{"formula": "CrN", "source": "measured", "density [g/cm³]": 6.12}
{"formula": "CaCO3 (Pnma, aragonite, from specific gravity of mineral)", "source": "measured", "density [g/cm³]": 2.95}
{"formula": "Rb (293 K)", "source": "measured", "density [g/cm³]": 1.534}
{"formula": "Na2SiO3 (orthorhombic, 293 K)", "source": "measured", "density [g/cm³]": 2.61}
{"formula": "NaNO3 (R-3c, soda-niter)", "source": "measured", "density [g/cm³]": 2.2}
{"formula": "Th (printed as relative density, 293 K)", "source": "measured", "density [g/cm³]": 11.72}
{"formula": "Ca(H2PO4)2(H2O) (298 K)", "source": "measured", "density [g/cm³]": 2.2}
{"formula": "Fe3O4", "source": "measured", "density [g/cm³]": 5.17}
{"formula": "KFeSi3O8 (C2/m, Fe-sanidine, 298 K)", "source": "measured", "density [g/cm³]": 2.723}
{"formula": "VN0.72 (Fm-3m, powder, rock salt (B1), γ)", "source": "measured", "density [g/cm³]": 6.066}
{"formula": "Nd (293 K)", "source": "measured", "density [g/cm³]": 6.994}
{"formula": "PbO (massicot (β))", "source": "measured", "density [g/cm³]": 9.641}
{"formula": "KH2AsO4 (tetragonal)", "source": "measured", "density [g/cm³]": 2.868}
{"formula": "LiCl (Fm-3m, NaCl structure, 295 K)", "source": "measured", "density [g/cm³]": 2.0753}
{"formula": "C (graphite, printed as specific gravity)", "source": "measured", "density [g/cm³]": 2.2}
{"formula": "Cr5Si3 (tetragonal)", "source": "measured", "density [g/cm³]": 5.84}